The forbidden gap in CASN (CaAlSiN3) amounts to about 4.91 eV.

V5Al8 is a metallic conductor, and has no forbidden gap.